{"formula": "BaTiO3 (at 546 nm, tetragonal, effective rc = r33-(no/ne)^3 r13, clamped)", "source": "experimental", "Pockels coefficient [pm/V]": 23}
{"formula": "BaTiO3 (effective longitudinal coefficient, clamped)", "source": "experimental", "Pockels coefficient [pm/V]": 23}
{"formula": "LiNbO3 (r33, clamped, 298 K)", "source": "experimental", "Pockels coefficient [pm/V]": 31}
{"formula": "Pb0.576Ba0.384La0.04Nb1.992O6 (ceramic, tungsten bronze, effective r_c)", "source": "experimental", "Pockels coefficient [pm/V]": 666}